Table 5. Bandgap of some solids
Material	$E_g$ (eV)
PbSnS3	1.05
UPt2Sn	0
Cu2HgSnSe4	0.17
LiSn	0
UPdSn	0
K2Cu2Sn2Se6	1.04
barium tin oxide (BaSnO3)	3.1
LaRuSn3	0
K2Hg3Sn2S8	2.4
tin selenide	0.9